Measured properties

formula, source, magnetic order
Y2Cu2O5, measured, antiferromagnetic
"NdVO3 (Pnma, GdFeO3-type perovskite, C-type spin order of V)", measured, antiferromagnetic
Nd0.67Ba0.33MnO3 (polycrystal), measured, ferromagnetic
"Co2CrAl (Fm-3m, L2_1)", measured, ferromagnetic
Na5Fe2CoF14, measured, ferrimagnetic
Mn3Ag0.3Cu0.7N, measured, antiferromagnetic
Gd2Co17, measured, ferrimagnetic
"TbSr2Cu2.69Mo0.31O7 (powder, Tb ordering)", measured, antiferromagnetic
"GdRu2Al10 (Cmcm, YbFe2Al10 type)", measured, antiferromagnetic
"GdFeSi (P4/nmm, PbFCl type)", measured, ferromagnetic
"Ni3Pt (Pm-3m, L1_2, atomically ordered)", measured, ferromagnetic
CoO (type II fcc order), measured, antiferromagnetic